Reported measurements

When GaSb (298 K) is measured, the standard entropy is 76.1 J/(mol K).
When AgCl (298 K) is measured, the standard entropy is 96.3 J/(mol K).
When BaCl2 (298 K) is measured, the standard entropy is 125 J/(mol K).
Researchers measured UO3 (γ, orthorhombic, 298 K) and found that its standard entropy is 96.11 J/(mol K).
When Si2N2O (sinoite, 298.15 K) is measured, the standard entropy is 45.35 J/(mol K).
When Ag2SeO4 (derived from formation enthalpy and Gibbs energy, 298 K) is measured, the standard entropy is 227.72 J/(mol K).
Researchers measured ErCl3(H2O)6 (298 K) and found that its standard entropy is 398.7 J/(mol K).
When Tl2Se (298.15 K) is measured, the standard entropy is 173.6 J/(mol K).